Reported measurements

composition & method & unit cell \\
\hline
Fe2SiO4 (olivine, 300 K) & experiment & a = 4.82 Å, b = 10.47 Å, c = 6.1 Å \\